## Ge (slow shear, <110> polarisation, along [110])
Experimental results
transverse speed of sound: 2.75 km/s

## GaAs (zincblende, along [100], 300 K)
Experimental results
transverse speed of sound: 3.34 km/s

## Ag (polarised along [1-10], along [110], 293 K)
Experimental results
transverse speed of sound: 1.2 km/s

## KMg3AlSi3O10(OH)2 (phlogopite, displacement along [1-10]; density 2.80 g/cm3, along [110])
Experimental results
transverse speed of sound: 5.14 km/s